## Cs0.32WO3 (hexagonal)
Lab-measured results
unit cell: a = 7.42 Å, c = 7.63 Å

## V (tetragonal, a-axis of low-temperature tetragonal distortion, 76 K)
Lab-measured results
unit cell: a = 3.02 Å

## NH4B5O6(OH)4 (larderellite)
Lab-measured results
unit cell: a = 11.63 Å

## Tl2Ba2Ca2Cu3O10 (film, 2223, tetragonal)
Lab-measured results
unit cell: c = 35.6 Å

## Am (powder, cubic, metastable, stacking faults, slight AmO impurity)
Lab-measured results
unit cell: a = 4.89 Å

## PbGa3(OH)6(AsO4)(SO4) (R3m, gallobeudantite)
Lab-measured results
unit cell: a = 7.22 Å, c = 17.03 Å

## La2O2Bi3Ag0.9In0.1S6 (P4/nmm, polycrystal, nominal composition, 298 K)
Lab-measured results
unit cell: a = 4.05 Å, c = 19.32 Å

## TeO2 (paratellurite, 298 K)
Lab-measured results
unit cell: a = 4.81 Å, c = 7.61 Å